ScBr₃ possesses a band gap of 3.5 eV. Cs₃Sb₂Br₉ exhibits a band gap of 2.36 eV.